{"formula": "NaClO3 (cubic)", "source": "experimental", "piezoelectric coefficient d14 [pC/N]": -1.7}
{"formula": "NH4H2AsO4 (tetragonal, paraelectric, 298 K)", "source": "experimental", "piezoelectric coefficient d14 [pC/N]": 41}
{"formula": "GaAs", "source": "experimental", "piezoelectric coefficient d14 [pC/N]": 2.7}
{"formula": "Te", "source": "experimental", "piezoelectric coefficient d14 [pC/N]": 50}
{"formula": "Se (trigonal)", "source": "experimental", "piezoelectric coefficient d14 [pC/N]": 25}
{"formula": "CuI (F-43m, zincblende)", "source": "experimental", "piezoelectric coefficient d14 [pC/N]": 7}
{"formula": "ZnSe (298 K)", "source": "experimental", "piezoelectric coefficient d14 [pC/N]": 1.1}
{"formula": "HIO3 (α)", "source": "experimental", "piezoelectric coefficient d14 [pC/N]": -26}
{"formula": "ZnTe (cubic, 298 K)", "source": "experimental", "piezoelectric coefficient d14 [pC/N]": 0.91}
{"formula": "NaBrO3 (293 K)", "source": "experimental", "piezoelectric coefficient d14 [pC/N]": 2.7}